Laboratory data

## As40S15Se45 (amorphous, film, at 632.8 nm, before light exposure)
Lab-measured results
extinction coefficient: 0.013

## Ag (at 633 nm)
Lab-measured results
extinction coefficient: 4.2768

## K (at 488 nm)
Lab-measured results
extinction coefficient: 1.21

## Cu (at 632.8 nm, 298 K)
Lab-measured results
extinction coefficient: 3.4081

## As2Se3 (at 100000 nm, along a)
Lab-measured results
extinction coefficient: 0.22

## Ag (at 1064 nm)
Lab-measured results
extinction coefficient: 7.36

## Ge (at 436 nm)
Lab-measured results
extinction coefficient: 2.16

## Pt (film, at 400 nm, 44 nm thin film, from fit to measured reflection absorbances)
Lab-measured results
extinction coefficient: 2.02

## TiO2 (film, at 640 nm, 140 nm thick, substrate at 175 C)
Lab-measured results
extinction coefficient: 0.021

## Ni (at 589 nm)
Lab-measured results
extinction coefficient: 3.33

## Cu (at 532 nm, 298 K)
Lab-measured results
extinction coefficient: 2.58

## As40S30Se30 (amorphous, film, at 632.8 nm, before light exposure)
Lab-measured results
extinction coefficient: 0.007

## InP (at 590.4 nm)
Lab-measured results
extinction coefficient: 0.347

## Au (film, at 1500 nm, indicative, varies with preparation)
Lab-measured results
extinction coefficient: 10.4

## Si3N4 (amorphous, at 206.6 nm, noncrystalline)
Lab-measured results
extinction coefficient: 0.102

## Al2O3 (R-3c, at 10000 nm, sapphire, along c)
Lab-measured results
extinction coefficient: 0.02

## Ge4Sb2Te7 (film, at 405 nm, crystalline, 298 K)
Lab-measured results
extinction coefficient: 3

## As2S3 (amorphous, at 400 nm)
Lab-measured results
extinction coefficient: 0.34

## Ni2Si (film, at 344.4 nm, polycrystalline film)
Lab-measured results
extinction coefficient: 1.447

## Ni (film, at 2.742 nm)
Lab-measured results
extinction coefficient: 0.001

## Ni (at 750 nm)
Lab-measured results
extinction coefficient: 4.36

## GeSb2Te4 (amorphous, film, at 650 nm)
Lab-measured results
extinction coefficient: 2.1

## Mo (at 633 nm)
Lab-measured results
extinction coefficient: 3.544

## La2O3 (film, at 500 nm, 1420 A thick film)
Lab-measured results
extinction coefficient: 0.03